Measured properties

## C70 (hcp fullerite, grown from toluene solution)
Lab-measured results
unit cell: a = 10.1 Å, c = 17 Å

## Dy6Si2.5S14 (hexagonal)
Lab-measured results
unit cell: a = 9.755 Å, c = 5.7 Å

## Fe(OH)(SO4)(H2O)2 (parabutlerite)
Lab-measured results
unit cell: a = 7.38 Å, b = 20.13 Å, c = 7.22 Å

## Ni2P2O7 (α)
Lab-measured results
unit cell: a = 13.093 Å, b = 8.275 Å, c = 8.974 Å

## Hg3S2I2 (orthorhombic)
Lab-measured results
unit cell: a = 9.799 Å

## Ag3PO4 (P-43n, cubic, H2_1 type)
Lab-measured results
unit cell: a = 6 Å

## Nd0.5Bi0.5MnO3 (polycrystal, orthorhombic perovskite, Pbnm setting)
Lab-measured results
unit cell: b = 5.679 Å

## B (hexagonal cell, 111 atoms)
Lab-measured results
unit cell: a = 10.927 Å, c = 23.81 Å

## FeSi2 (β)
Lab-measured results
unit cell: a = 9.879 Å, b = 7.799 Å, c = 7.839 Å

## TiS2 (P-3m1, C6, Ti1+xS2, x near 0, 298 K)
Lab-measured results
unit cell: a = 3.407 Å, c = 5.695 Å

## NaCa2Al5Si5O20(H2O)6 (thomsonite)
Lab-measured results
unit cell: a = 13.07 Å, b = 13.08 Å, c = 13.18 Å

## SmCo12B6 (R-3m, SrNi12B6 type, 298 K)
Lab-measured results
unit cell: c = 7.482 Å